| composition | density [g/cm³], experimental |
|---|---|
| LiAlSiO4 (α-eucryptite, natural mineral, specific gravity) | 2.63 |
| CaMgB6O8(OH)6(H2O)3 (hydroboracite) | 2.17 |
| ThV2O7 (Pnnm, β) | 5.15 |
| ZrSiO4 (α) | 4.7 |